Measured properties

compound & method & hole mobility [cm²/(V s)] \\
\hline
Si (pure, intrinsic, 300 K) & experiment & 500 \\
AlAs (F-43m, zincblende, intrinsic, 300 K) & experiment & 200 \\
In0.98Mn0.02As (film, 2e+18 carriers per cm³, cyclotron mobility in high magnetic field, p-type, 121 K) & experiment & 600 \\
GaAs (film, 5.9e+14 carriers per cm³, p-type, undoped epitaxial layer, 77 K) & experiment & 6400 \\
MnTe (P63/mmc, polycrystal, B8, excluding magnetic contributions, Hall) & experiment & 50 \\
Y3Fe5O12 (1273 K) & experiment & 0.25 \\
PbTe (3e+18 carriers per cm³, undoped, p-type, Hall, 300 K) & experiment & 650 \\
Si (cubic, 300 K) & experiment & 480 \\